Reported measurements

When Ba2CuO2Br (R-3m, for Cu-O) is measured, the bond length is 1.8 Å.